Reported measurements

| composition | Néel temperature [K], measured |
|---|---|
| EuSe (Fm-3m, NaCl type, to AF I; further transitions at 2.8 K (ferrimagnetic) and 1.8 K (AF II)) | 4.6 |
| PrRh2Ge2 | 47 |
| KMnCl3(H2O)2 (P-1) | 2.7 |
| DyMo6S8 (Chevrel phase) | 0.4 |
| Mn (α, commensurate order) | 100 |
| CuCl2 (cycloidal order) | 24 |
| Sm (α-rhombohedral, hexagonal sites order) | 106 |
| MnCO3 (rhodochrosite) | 32 |
| CsNiF3 (three-dimensional ordering of ferromagnetic chains) | 2.6 |
| EuSe (given only as magnetic-transition temperature) | 4.7 |
| ErAu2 | 6.8 |
| CsNiCl3 | 4.3 |
| CsMnCl3(H2O)2 (Pcca) | 4.9 |
| NiO | 523 |
| FeO (wüstite, nonstoichiometric, nominally FeO) | 183 |
| ErNi2B2C (incommensurate spin-density wave) | 6 |